MgBi₂O₆ ($E_g$ = 1.8 eV) is a semiconductor. The valence and conduction bands of KBa₂Ta₃O₁₀ are separated by around 3.5 eV. NpPt₃ is a metal, with no bandgap. NpBe₁₃ has a bandgap of 0 eV. It is a metal.